Measured properties

Researchers measured Ba6Dy2Al4O15 (ceramic, about 96% dense ceramic, 298 K) and found that its shear modulus is 42.1 GPa.
When Zr is measured, the shear modulus is 34.8 GPa.
Researchers measured Mo (Im-3m, polycrystal, bcc) and found that its shear modulus is 125 GPa.
Researchers measured Al (polycrystal, rolled) and found that its shear modulus is 24.9 GPa.
When B4C (rhombohedral) is measured, the shear modulus is 185 GPa.
When Fe (polycrystal, electrolytic iron) is measured, the shear modulus is 82 GPa.
Researchers measured Ta2AlC and found that its shear modulus is 121 GPa.
Researchers measured Mg2SiO4 (polycrystal, wadsleyite, 298 K) and found that its shear modulus is 111 GPa.
Researchers measured Pb (298 K) and found that its shear modulus is 5.39 GPa.
Researchers measured TiB2 (ceramic, extrapolated to zero porosity) and found that its shear modulus is 259 GPa.
When Al (Fm-3m, (111) face, fcc, single-crystal shear modulus for slip in the {111} plane, not polycrystal average) is measured, the shear modulus is 24.8 GPa.
Researchers measured MnO (polycrystal, cubic, polycrystal average from single-crystal data, 293 K) and found that its shear modulus is 66 GPa.